Laboratory data

(ThO2)0.92(Y2O3)0.08 (Fm-3m, fluorite, for O) | measured | activation energy of ionic conduction 1.1 eV
Na3Zr2Si2PO12 (NASICON, approximate value, for Na) | measured | activation energy of ionic conduction 0.3 eV
Na2C2 (powder, pressed powder, 463 to 543 K) | measured | activation energy of ionic conduction 0.97 eV
PbI2 (548 to 648 K) | measured | activation energy of ionic conduction 1.29 eV
ZnAl2O4 (conductivity at least partly ionic, 1273 to 1413 K) | measured | activation energy of ionic conduction 1.08 eV
Li3.5Si0.5P0.5O4 (for Li) | measured | activation energy of ionic conduction 0.52 eV
Ce0.8Sm0.12Ca0.08O1.86 (ceramic, total conductivity in air, oxygen content nominal, for O, 623 to 873 K) | measured | activation energy of ionic conduction 0.92 eV
CuBr (β, 664 to 743 K) | measured | activation energy of ionic conduction 0.25 eV
(H3O)Zr2(PO4)3 (polycrystal, hydronium compound, before water loss, for H) | measured | activation energy of ionic conduction 0.56 eV
NaAl11O17 (β-Al2O3, Na-rich, Na1+xAl11O17, for Na, in the basal plane, 123 to 1073 K) | measured | activation energy of ionic conduction 0.16 eV
La0.8Sr0.2Ga0.8Mg0.2O2.8 (for O) | measured | activation energy of ionic conduction 1.15 eV
NaCo4(PO4)3 (P21/c, for Na) | measured | activation energy of ionic conduction 0.89 eV
Pb(Zn0.333Nb0.667)0.5(Zr0.47Ti0.53)0.5O3 (ceramic, perovskite, high-temperature region, oxygen vacancy migration, unannealed, for O) | measured | activation energy of ionic conduction 1.04 eV
KF (Fm-3m, NaCl structure, close to melting point) | measured | activation energy of ionic conduction 2.35 eV
Pb(Zn0.3333Nb0.6667)0.955Ti0.045O3 (ceramic, attributed to doubly ionised oxygen vacancies, for O) | measured | activation energy of ionic conduction 0.59 eV
Gd0.2Ce0.8O1.9 (Fm-3m, ceramic, fluorite, high-temperature range, for O) | measured | activation energy of ionic conduction 0.86 eV
Sr0.9Y0.1F2.1 (polycrystal, cubic, nanocrystalline, ball-milled; DC conductivity times T, for F) | measured | activation energy of ionic conduction 0.81 eV
Sr0.9Eu0.1Bi2Ta2O9 (ceramic, intrinsic region, for O, 573 to 973 K) | measured | activation energy of ionic conduction 1.59 eV
Li3YBr6 (for Li) | measured | activation energy of ionic conduction 0.37 eV
Pb0.75Bi0.25F2.25 (β-PbF2 type (fluorite), 0.75PbF2-0.25BiF3 solid solution, below Faraday transition, for F) | measured | activation energy of ionic conduction 0.4 eV
(ZrO2)0.97(Y2O3)0.03 (ceramic, approximate value, >98% dense, for O) | measured | activation energy of ionic conduction 0.8 eV
AgI (β, along a, 363 to 418 K) | measured | activation energy of ionic conduction 0.93 eV